Laboratory data

Experiments find that Ni0.62Cr0.38 (fcc, for Ni, 1163 to 1633 K) has a diffusion prefactor D0 of 0.004 cm²/s.

Experiments find that Ca (for C, 773 to 1073 K) has a diffusion prefactor D0 of 0.0027 cm²/s.

Experiment gives Zn (P63/mmc, hcp, for Zn, in the basal plane, 562 to 691 K) a diffusion prefactor D0 of 0.18 cm²/s.

Experiment gives Ti (polycrystal, β, second term (A2) of two-exponential fit, for Ni, 1203 to 1923 K) a diffusion prefactor D0 of 0.0092 cm²/s.

Experiment gives Ag (polycrystal, above 973 K, volume diffusion dominant, for Ag) a diffusion prefactor D0 of 0.895 cm²/s.

Experiment gives Cu (for In, 602 to 1351 K) a diffusion prefactor D0 of 0.22 cm²/s.

Experiments find that Si (for Li, 573 to 823 K) has a diffusion prefactor D0 of 0.0038 cm²/s.

Experiment gives InSb (for Li, 770 K) a diffusion prefactor D0 of 0.0007 cm²/s.

Experiment gives Ag (infinite dilution, for Hg) a diffusion prefactor D0 of 0.08 cm²/s.

Experiment gives V (for V, 997 to 1915 K) a diffusion prefactor D0 of 0.29 cm²/s.

Experiment gives Si (intrinsic, via neutral point defects, for Sb) a diffusion prefactor D0 of 0.214 cm²/s.

Experiments find that Co0.452Ga0.548 (polycrystal, for Co) has a diffusion prefactor D0 of 97.6 cm²/s.

Experiment gives Fe (Im-3m, bcc, interstitial solute, for N) a diffusion prefactor D0 of 0.003 cm²/s.

Experiment gives Fe0.1Ni0.9 (polycrystal, for W) a diffusion prefactor D0 of 2.06 cm²/s.

Experiments find that Nb (for C) has a diffusion prefactor D0 of 0.01 cm²/s.

Experiment gives CaF2 (for Xe, 973 to 1213 K) a diffusion prefactor D0 of 1e+10 cm²/s.

Experiments find that Sn0.01Zr0.99 (polycrystal, for Zr, 923 to 1100 K) has a diffusion prefactor D0 of 5 cm²/s.

Experiment gives K0.61Na0.39AlSi3O8 (alkali feldspar, QFM oxygen buffer, for Sr, along perpendicular to [001]) a diffusion prefactor D0 of 84000 cm²/s.

Experiment gives Pr (β, for In, 1073 to 1173 K) a diffusion prefactor D0 of 0.096 cm²/s.

Experiments find that Cu0.56Zn0.44 (β brass, for Zn, 913 to 1143 K) has a diffusion prefactor D0 of 0.031 cm²/s.

Experiments find that Al (for Be, 773 to 908 K) has a diffusion prefactor D0 of 52 cm²/s.

Experiment gives Th (beta, for O, 1713 to 1973 K) a diffusion prefactor D0 of 0.0013 cm²/s.

Experiments find that Ag (dilute, for Sb, 733 to 1223 K) has a diffusion prefactor D0 of 0.17 cm²/s.

Experiments find that Nb (for Ni, 1433 to 2168 K) has a diffusion prefactor D0 of 0.077 cm²/s.

Experiment gives Fe (Fm-3m, γ (fcc), limit of zero Ni content, for Ni) a diffusion prefactor D0 of 0.34 cm²/s.

Experiments find that ZnSe (for Cr) has a diffusion prefactor D0 of 0.026 cm²/s.

Experiments find that Hf (α, sample contains 2.1% Zr, for Hf, in the basal plane, 1493 to 1883 K) has a diffusion prefactor D0 of 0.28 cm²/s.

Experiment gives AgBr (for Ag) a diffusion prefactor D0 of 57 cm²/s.

Experiments find that Ti (polycrystal, beta, low-energy term of two-exponential fit, for Sn, 1223 to 1873 K) has a diffusion prefactor D0 of 0.00038 cm²/s.

Experiment gives Ag (for Sb) a diffusion prefactor D0 of 0.17 cm²/s.

Experiment gives Ti3Al (α2, Ti-(25-35) at.% Al, for Al) a diffusion prefactor D0 of 2320 cm²/s.

Experiment gives Ta (Im-3m, bcc, below 200 K, for H) a diffusion prefactor D0 of 2e-06 cm²/s.